Measured properties

By experiment, one obtains for CaAl2O4(H2O)10 (at 589 nm, in the basal plane) a refractive index of 1.5.